In the laboratory, SmCrO3 (perovskite, pseudocubic cell) shows a unit cell of a = 3.86 Å.

According to lab measurements, Ba7Nb3.65Cr0.35MoO20.175 (P-3m1, powder, 7H polytype, 298 K) has a unit cell of a = 5.857 Å, c = 16.549 Å.

According to lab measurements, KPr(SO4)2 (triclinic cell) has a unit cell of a = 6.94 Å, b = 5.39 Å, c = 8.47 Å.

In the laboratory, Fe3O4 (Fd-3m, inverse spinel, 673 K) shows a unit cell of a = 8.437 Å.

According to lab measurements, NaCrS2 (R-3m, F5_1) has a unit cell of a = 3.554 Å, c = 19.52 Å.

According to lab measurements, CeGa6 (P4/nbm, PuGa6 type) has a unit cell of a = 6.052 Å, c = 7.673 Å.

In the laboratory, AlPO4 (orthorhombic (pseudotetragonal)) shows a unit cell of b = 7.084 Å.

In the laboratory, MoC (P-6m2, γ, WC type, probably stabilised by oxygen or other impurities) shows a unit cell of a = 2.898 Å, c = 2.809 Å.